Table 5. Band gap of some solids
Material	Eg (eV)
Cu3TiO4	2.15
Li2La2Ti3O10	3.64